Task: give the experimental result for MgI2 (P-3m1, CdI2 type (C6)).
Answer: unit cell a = 4.15 Å, c = 6.89 Å

Task: give the experimental result for RuO2.
Answer: unit cell a = 4.49 Å, c = 3.106 Å

Task: give the experimental result for Y (P63/mmc, hcp, 298 K).
Answer: unit cell a = 3.64 Å, c = 5.74 Å

Task: give the experimental result for Na2ZnGe2S6 (monoclinic).
Answer: unit cell a = 7.263 Å

Task: give the experimental result for CaGe (CaSi type).
Answer: unit cell a = 4.001 Å, b = 4.575 Å, c = 10.845 Å

Q: What unit cell has been measured for TlBa2Ca3Cu4O11 (tetragonal Tl-1234)?
A: a = 3.86 Å, c = 19.01 Å.

Task: give the experimental result for BaNd0.5Nb0.5O3 (perovskite, cubic or pseudocubic cell).
Answer: unit cell a = 4.277 Å

Task: give the experimental result for GdNiO3 (orthorhombic).
Answer: unit cell a = 5.258 Å, b = 5.492 Å, c = 7.506 Å

Q: What unit cell has been measured for Ba7.91Ga15.93Sn30.07 (I-43m, type-VIII clathrate, p-type, Ga flux, 300 K)?
A: a = 11.59 Å.

Q: What unit cell has been measured for Ba2DySbO6 (Fm-3m, cubic)?
A: a = 8.431 Å.

Task: give the experimental result for Y0.92Er0.08BO3 (vaterite-type, low-temperature, 11B-enriched).
Answer: unit cell a = 11.314 Å, b = 6.54 Å, c = 9.55 Å

Task: give the experimental result for Ba(UO2)2V2O8(H2O)5 (francevillite).
Answer: unit cell a = 10.419 Å, b = 8.51 Å, c = 16.763 Å